Experimental results

formula	electron–phonon coupling constant (measured)
Mo0.9Re0.1 (bcc, from measured Tc with mu* = 0.13, McMillan)	0.51
Mg10Ir19B16 (I-43m, McMillan)	0.66
NbSe2 (P63/mmc, 2H)	0.74
Mg0.70Zn0.24Ga0.06 (amorphous)	0.302
HfNbTaTiV (Im-3m, bcc, McMillan)	0.67
Cs3C60 (body-centered orthorhombic, approximate value, bco-enriched sample, at 1 bar)	0.18
Bi2Te3 ((111) face, surface value, from Debye-Waller temperature dependence)	0.19
Tl (P63/mmc, hcp)	0.8
BaPtSi3 (I4mm, BaNiSn3 type, assuming mu* = 0.13, McMillan)	0.5
V3Ga0.4Si0.6 (Pm-3n, A15)	0.72
V3Ga (A15)	0.86
V3Si (Pm-3n, A15)	1.1